Measured properties

composition	cohesive energy (measured) [kJ/mol]
Cd (atomization enthalpy at 298 K, 298 K)	111.8
Ge (Fd-3m, diamond structure)	370
Ti (enthalpy of atomization at 298.15 K, 298.15 K)	469.9
Na (enthalpy of atomisation)	107.32